Experimental results

According to lab measurements, CaF2 (powder, isotropic compact, extrapolated from high pressure to full density) has a Young's modulus of 118 GPa.
In the laboratory, Fe80B20 (amorphous, metallic glass ribbon or wire, 298 K) shows a Young's modulus of 168 GPa.
According to lab measurements, Ag (approximate value) has a Young's modulus of 75 GPa.
In the laboratory, SiC (α, whisker, along its axis) shows a Young's modulus of 482.3 GPa.
According to lab measurements, MgAl2O4 (ceramic, spinel, sintered, about 5% porosity) has a Young's modulus of 237.9 GPa.
According to lab measurements, Ag (polycrystal, 99.99% pure plate, 77 K) has a Young's modulus of 73.9 GPa.
According to lab measurements, Ni (polycrystal, commercial purity, 99.6% Ni) has a Young's modulus of 214 GPa.
In the laboratory, Al (commercial-purity sheath aluminium) shows a Young's modulus of 70.6 GPa.
According to lab measurements, Al2O3 (ceramic, typical value, 298 K) has a Young's modulus of 380 GPa.
According to lab measurements, Cr0.415Al0.585N (film, B1 cubic) has a Young's modulus of 370 GPa.
According to lab measurements, Zr3Al (Pm-3m, L1_2) has a Young's modulus of 135 GPa.
According to lab measurements, TiN (Fm-3m, film, NaCl type, vacuum-arc coating, 0.5 kV pulsed bias, compressively stressed) has a Young's modulus of 396 GPa.